CuGaS2 by measurement -> electron mass 0.13 m_e
ZnSe (F-43m, sphalerite) by measurement -> electron mass 0.16 m_e
ZnS by measurement -> electron mass 0.27 m_e
AlAs (transverse) by measurement -> electron mass 0.22 m_e
SnO2 (film, sputtered, undoped) by measurement -> electron mass 0.38 m_e
InP (conduction band edge) by measurement -> electron mass 0.0777 m_e
CdS (average over x, y, z directions, 300 K) by measurement -> electron mass 0.21 m_e
Si (Delta valley, in units of free electron mass, transverse) by measurement -> electron mass 0.192 m_e
GaAs (average weighted mass) by measurement -> electron mass 0.067 m_e
GaN (hexagonal (C6v)) by measurement -> electron mass 0.22 m_e
InSb (cubic) by measurement -> electron mass 0.0139 m_e
Si (Fd-3m, diamond, X minimum, transverse) by measurement -> electron mass 0.19 m_e